Reported measurements

[lab-measured] Pb9Sb8S21 (semseyite): unit cell = a = 13.603 Å, b = 11.936 Å, c = 24.435 Å
[lab-measured] Li0.02(K0.6Na0.4)0.98NbO3 (ceramic, orthorhombic perovskite, with 0.5 wt% ZnO sintering aid, Bmm2 setting): unit cell = a = 5.676 Å, b = 3.946 Å, c = 5.645 Å